{"formula": "SiC (n-type, 1e17 cm-3 nitrogen, along c, 150 K)", "source": "lab-measured", "thermal conductivity [W/(m K)]": 1500}
{"formula": "Y3Al5O12 (garnet, 100 K)", "source": "lab-measured", "thermal conductivity [W/(m K)]": 46}